## HgS (Hg 4f7/2, C 1s = 285 eV reference, for Hg)
Measured results
core-level binding energy: 101 eV

## CuIn0.7Ga0.3Se2 (film, Ga 2p3/2, relative to valence band maximum, Cu-poor surface, for Ga)
Measured results
core-level binding energy: 1117.1 eV

## Pt (4f7/2, for Pt)
Measured results
core-level binding energy: 71.1 eV

## NiO (Ni 2p3/2, for Ni)
Measured results
core-level binding energy: 854.5 eV

## Pt (5p3/2, for Pt)
Measured results
core-level binding energy: 51.7 eV

## Li1.27Cr0.2Mn0.53O2 (R-3m, powder, layered hexagonal, 2p3/2, Cr3+, for Cr)
Measured results
core-level binding energy: 576.49 eV

## Pr (3d5/2, for Pr)
Measured results
core-level binding energy: 932 eV

## Co(OH)2 (2p1/2, for Co)
Measured results
core-level binding energy: 797 eV

## Bi2O3 (film, 4f5/2, plasma-sprayed coating on wood, for Bi)
Measured results
core-level binding energy: 164 eV

## SiO2 (2p, for Si)
Measured results
core-level binding energy: 103.4 eV

## Au (4f7/2, calibration reference value, for Au)
Measured results
core-level binding energy: 83.95 eV

## CrCl3 (2p3/2, for Cr)
Measured results
core-level binding energy: 577.6 eV